Values from experiment

## Yb2O3
Measured results
refractive index: 1.9

## Ni (film, at 1500 nm, indicative, varies with preparation)
Measured results
refractive index: 3.3

## Fe2O3 (at 589 nm, hematite, greatest principal value)
Measured results
refractive index: 3.2

## NaSi7O13(OH)3(H2O)4 (at 589 nm, magadiite)
Measured results
refractive index: 1.5

## NH4VO3 (Pbcm, at 589 nm, least principal value)
Measured results
refractive index: 1.8

## PbMoO4 (wulfenite, red light, in the basal plane)
Measured results
refractive index: 2.4

## Ba5(PO4)3Cl (at 589 nm, hexagonal, in the basal plane)
Measured results
refractive index: 1.7

## Na2Mg(CO3)2 (at 589 nm, hexagonal, in the basal plane)
Measured results
refractive index: 1.6

## Ca1.98Al1.93Mn1.11Si2.98O12(OH) (at 589 nm, epidote, synthetic, greatest principal value)
Measured results
refractive index: 1.8

## MnCO3 (at 589 nm, along c)
Measured results
refractive index: 1.6

## InAs (at 10330 nm)
Measured results
refractive index: 3.4

## BaF2 (at 894 nm)
Measured results
refractive index: 1.5

## Ag3SbS3 (at 5300 nm, pyrargyrite, along c)
Measured results
refractive index: 2.6

## Ba6Ti2Nb8O30 (at 589.3 nm, in the basal plane, 298 K)
Measured results
refractive index: 2.3

## Al2Si2O5(OH)4 (powder, kaolin, filler grade, mean index)
Measured results
refractive index: 1.6

## CaAl2Si7O18(H2O)6 (at 589 nm, heulandite, middle principal value)
Measured results
refractive index: 1.5

## BaBe(PO4)F (P1, at 589 nm, babefphite, least principal value)
Measured results
refractive index: 1.6

## Sb2Se3 (at 1550 nm, crystalline state)
Measured results
refractive index: 4

## Mg3Si2O5(OH)4 (at 589 nm, antigorite)
Measured results
refractive index: 1.6

## CaB2O(OH)6(H2O)2 (P-1, at 589 nm, pentahydroborite, least principal value)
Measured results
refractive index: 1.5

## CdTe (F-43m, zincblende)
Measured results
refractive index: 2.7

## Mg3Pr2(NO3)12(H2O)24 (at 656.3 nm, hexagonal, in the basal plane)
Measured results
refractive index: 1.5

## AgBr (at 589 nm, bromyrite, cubic, natural mineral)
Measured results
refractive index: 2.2

## LiNbO3 (along c)
Measured results
refractive index: 2.2

## Pb5(VO4)3Cl (P63/m, at 589 nm, vanadinite, along c)
Measured results
refractive index: 2.3

## CaSO4 (powder, anhydrite, mean index of pigment)
Measured results
refractive index: 1.6

## Be (at 11000 nm)
Measured results
refractive index: 12

## Cu0.58Ni0.42 (at 589.3 nm, composition converted from 40 vol% Ni)
Measured results
refractive index: 2.1

## CuInS2 (at 10000 nm, along c)
Measured results
refractive index: 2.5

## BaCe(CO3)2F (at 589 nm, along c)
Measured results
refractive index: 1.6

## AlP (at the band-gap energy)
Measured results
refractive index: 3

## TiO2 (P42/mnm, rutile, mean index)
Measured results
refractive index: 2.8